compound & method & density [g/cm³] \\
\hline
BaI2 (298 K) & experiment & 5.1 \\
BaMnSnSe4 (orthorhombic, calculated from X-ray cell) & experiment & 4.887 \\
AlCl3(H2O)6 & experiment & 1.66 \\
Mg2(CO3)(HBO3)(H2O)5 (P2/m, canavesite, calculated from X-ray cell) & experiment & 1.79 \\
H2O (Pn-3m, ice VII/VIII, 98 K) & experiment & 1.5 \\
ZnCO3 (smithsonite, specific gravity of mineral) & experiment & 4.4 \\
Sb2Te3 (rhombohedral, 298 K) & experiment & 6.52 \\
Ge5Sb2Te8 (Fm-3m, rock-salt type, cubic, calculated from X-ray cell, quenched metastable) & experiment & 6.34 \\
WB & experiment & 15.5 \\
Ni0.4Cu0.2Zn0.4Fe2O4 (Fd-3m, powder, spinel, X-ray density) & experiment & 5.3622 \\
PbAl3(PO4)2(OH)5(H2O) (plumbogummite, calculated from X-ray cell) & experiment & 4.025 \\
CrP & experiment & 5.49 \\